Values from experiment

compound	effective paramagnetic moment (experimental) [μB]
Ni (for Ni)	1.616